Laboratory data

formula & method & density [g/cm³] \\
\hline
V (293 K) & experiment & 6.03 \\
Ag2Se (P212121, orthorhombic, 373 K) & experiment & 8.175 \\
ZnO (298 K) & experiment & 5.5 \\
NaCl (rocksalt, 298 K) & experiment & 2.2 \\